Values from experiment

Q: What core-level binding energy has been measured for TiO2 (I41/amd, film, anatase, Ti 2p3/2, as-deposited film on Si(111), for Ti)?
A: 458.2 eV.

Q: What core-level binding energy has been measured for Nd2(SO4)3(H2O)8 (3d5/2, relative to vacuum level, for Nd)?
A: 990 eV.